- LiBr (Fm-3m, film, NaCl structure, 298 K): zone-centre TO phonon (experimental) 173 cm⁻¹
- SiC (F-43m, film, 3C, absorption peak of annealed film on Si): zone-centre TO phonon (experimental) 800 cm⁻¹
- GaN (film, wurtzite, A1): zone-centre TO phonon (experimental) 534 cm⁻¹
- RbCl: zone-centre TO phonon (experimental) 119 cm⁻¹
- Si (F2g mode, bulk wafer): zone-centre TO phonon (experimental) 519 cm⁻¹
- C (Fd-3m, diamond): zone-centre TO phonon (experimental) 1330 cm⁻¹
- Si: zone-centre TO phonon (experimental) 523 cm⁻¹
- SiC (film, 3C, approximate, films on Si(100), 298 K): zone-centre TO phonon (experimental) 796 cm⁻¹
- CuCl (F-43m, zincblende): zone-centre TO phonon (experimental) 161 cm⁻¹
- InN (wurtzite): zone-centre TO phonon (experimental) 478 cm⁻¹
- C (Fd-3m, diamond, unstressed, approximate value): zone-centre TO phonon (experimental) 1330 cm⁻¹
- ZnS: zone-centre TO phonon (experimental) 270 cm⁻¹
- CdS (A1): zone-centre TO phonon (experimental) 234 cm⁻¹
- ZnS0.072Se0.928 (upper of two TO modes): zone-centre TO phonon (experimental) 296 cm⁻¹
- InN (P63mc, film, wurtzite, E1, strain-free, 298 K): zone-centre TO phonon (experimental) 476 cm⁻¹
- NaI (Fm-3m, rock-salt): zone-centre TO phonon (experimental) 120 cm⁻¹